Measurements on Bi2V0.9Co0.1O5.35 (ceramic, tracer diffusion, dry oxygen, no applied current, for O, 973 K) yield a diffusion coefficient of 3e-07 cm²/s. Measurements on SiO2 (amorphous, for O2, 573 K) yield a diffusion coefficient of 1.6e-14 cm²/s. By experiment, one obtains for SiO2 (amorphous, film, typical value, approximate temperature, for B, 1173 K) a diffusion coefficient of 3e-19 cm²/s. Measurements on Cr0.81Fe0.19 (α, interdiffusion, for Cr-Fe, 1523 K) yield a diffusion coefficient of 4.9e-10 cm²/s. By experiment, one obtains for Fe (austenite, 1 at% C, for C, 1121 K) a diffusion coefficient of 2.7e-08 cm²/s. Measurements on Cr0.09Ti0.91 (β, intrinsic diffusion coefficient in alloy, for Ti, 1258 K) yield a diffusion coefficient of 2.8e-09 cm²/s. Measurements on NiCr2O4 (self-diffusion, for Cr, 1273 K) yield a diffusion coefficient of 2.8e-13 cm²/s. By experiment, one obtains for Ag (for Ag, 1093 K) a diffusion coefficient of 5.6e-10 cm²/s. By experiment, one obtains for La2NiO4 (K2NiF4 type, tracer self-diffusion, oxygen-hyperstoichiometric (O4+delta), for O, 1073 K) a diffusion coefficient of 1.7e-07 cm²/s. Measurements on LiNi0.5Mn0.5O2 (film, apparent, during Li insertion, for Li) yield a diffusion coefficient of 3.13e-13 cm²/s. Measurements on SiC (P63mc, 4H, effective diffusion coefficient, for N, 2723 K) yield a diffusion coefficient of 5e-12 cm²/s. By experiment, one obtains for Si (film, inside grains of polysilicon, implanted As, 18.5 h diffusion, for As, 1073 K) a diffusion coefficient of 3.5e-17 cm²/s. By experiment, one obtains for Pd (low H content, for H, 673 K) a diffusion coefficient of 9.6e-05 cm²/s. By experiment, one obtains for CeNbO4 (I41/a, scheelite, tracer diffusion, oxygen-excess (4+δ), for O, 1123 K) a diffusion coefficient of 8.29e-08 cm²/s. Measurements on Fe0.96Co0.04 (3.91% Co, with 2.2 at% C, for C, 1463 K) yield a diffusion coefficient of 2.67e-06 cm²/s. Measurements on Cu2S (for Se, 844 K) yield a diffusion coefficient of 1.1e-09 cm²/s.